Reported measurements

Nd2Ir3Ge5 (U2Co3Si5 type) | lab-measured | unit cell a = 10.17 Å, b = 11.88 Å, c = 6.03 Å
CrCl3 (P3212, hexagonal CrCl3 type) | lab-measured | unit cell a = 6 Å, c = 17.3 Å
ZrSi0.7AsTe0.3 (tetragonal, approximate composition from microprobe) | lab-measured | unit cell a = 3.7 Å, c = 8.35 Å
NdCrO3 (orthorhombic perovskite (GdFeO3 type)) | lab-measured | unit cell a = 5.38 Å, b = 5.48 Å, c = 7.68 Å
CuGa3Se5 (F-43m, film, sphalerite, cubic sphalerite subcell, spray pyrolysis) | lab-measured | unit cell a = 5.58 Å
(PbS)1.13TaS2 (misfit layer, PbS sublattice of misfit compound) | lab-measured | unit cell a = 5.83 Å, b = 5.78 Å, c = 23.96 Å